Measured properties

ZnO (film, effective d33,f of substrate-clamped film) was studied experimentally, and its piezoelectric coefficient d33 equals 5.9 pC/N.
BaTiO3 (ceramic, perovskite, poled) was studied experimentally, and its piezoelectric coefficient d33 equals 192 pC/N.
(K0.485Na0.485Li0.03)(Nb0.80Ta0.20)O3 (ceramic, tetragonal perovskite, textured) was studied experimentally, and its piezoelectric coefficient d33 equals 373 pC/N.
As measured, BaTiO3 (ceramic, poled) is found to have a piezoelectric coefficient d33 of 160 pC/N.